formula	density (measured) [g/cm³]
Co (Fm-3m, β, fcc (A1), 291 K)	8.7
Al2O3 (hexagonal, 298 K)	3.965
Zn3P2 (300 K)	4.54
KCl (cubic, 298 K)	1.984
NaAl(CO3)(OH)2 (Imma, dawsonite)	2.44
Sn (β (white tin), 288 K)	7.28
CuAgSe (eucairite)	7.7
Li2SiO3 (Cmc21)	2.52
W (initial density of shock-wave sample)	19.17
HgCl2	5.53
S (native sulfur)	2
LaN	6.9
SiO2 (α-quartz)	2.63
K2SO4 (arcanite)	2.668
Be2(OH)BO3 (hambergite)	2.3663
La4InSbSe9 (tetragonal, X-ray density from lattice parameters)	5.971